Values from experiment

| composition | Néel temperature [K], measured |
|---|---|
| YbMnO3 (P63cm, hexagonal) | 87 |